formula & method & formation enthalpy [kJ/mol] \\
\hline
MgSO4 (orthorhombic, 298 K) & experiment & -1280 \\
CaF2 (Fm-3m, fluorite) & experiment & -1220 \\
ReO3 (298 K) & experiment & -611 \\
CrO3 (298 K) & experiment & -586 \\
Mg2Si2O6 (Pbcn, protoenstatite, 298 K) & experiment & -3090 \\
SrF2 & experiment & -1210 \\
CuCl2 (298 K) & experiment & -218 \\
CrF2 (298.15 K) & experiment & -778 \\